Reported measurements

formula & method & unit cell \\
\hline
Cu2In (P63/mmc, NiAs type, room-temperature phase) & experiment & a = 4.29 Å \\
CsNpF6 (R-3, rhombohedral, CsUF6 isostructural) & experiment & a = 8.017 Å, c = 8.386 Å \\
Na2K4Te2O8(OH)2(H2O)14 & experiment & a = 8.06 Å, b = 7.05 Å, c = 21.4 Å \\
Co2SiO4 (β (modified spinel)) & experiment & a = 5.753 Å, b = 11.522 Å, c = 8.337 Å \\
Ca2Al2.7Fe0.3Si3O12(OH) (epidote) & experiment & a = 8.879 Å, b = 5.603 Å, c = 10.151 Å \\
ThGe (Fm-3m, NaCl type) & experiment & a = 6.046 Å \\
Ag2Te (Fm-3m, high hessite, cubic high-temperature form) & experiment & a = 6.57 Å \\
Be2SiO4 (R-3, phenakite) & experiment & a = 12.45 Å, c = 8.23 Å \\
LuCrO3 (orthorhombic) & experiment & a = 5.174 Å \\
SiS2 (C42) & experiment & a = 9.57 Å, b = 5.65 Å, c = 5.54 Å \\
Te(OH)6(K3HP2O7)(H2O) (triclinic) & experiment & a = 15.98 Å, b = 7.226 Å, c = 6.253 Å \\
CsGaSnS4 (α, orthorhombic) & experiment & b = 7.385 Å \\
NiFe2O4 (cubic cell) & experiment & a = 8.34 Å \\
NaYbF4 (P-6, hexagonal, low-temperature) & experiment & a = 5.929 Å, c = 3.471 Å \\
KCa2Fe4As4F2 (I4/mmm, 12442 type) & experiment & a = 3.868 Å, c = 31.007 Å \\
UFeC2 (tetragonal) & experiment & a = 4.965 Å, c = 7.45 Å \\
Cu0.07Li0.92Ti2.05S4 (Fd-3m, powder, spinel) & experiment & a = 9.948 Å \\
Pb10(AsO4)6F2 (apatite) & experiment & a = 10.08 Å \\
K2MnF6 (J1_13 type) & experiment & a = 5.71 Å, c = 4.65 Å \\
Ni3GeTe2 (hexagonal) & experiment & a = 3.911 Å, c = 16.02 Å \\
NpAs (Fm-3m, NaCl type) & experiment & a = 5.835 Å \\
Cu2ZnSiS4 (orthorhombic) & experiment & b = 6.4 Å \\
Tl2Ba2CaCu2O8 (I4/mmm, 2212, refined with Cu on Tl site and about 12% Tl on Ca site, 160 K) & experiment & a = 3.85 Å, c = 29.261 Å \\
MoFe (P42/mnm, sigma (D8b)) & experiment & a = 9.188 Å, c = 4.812 Å \\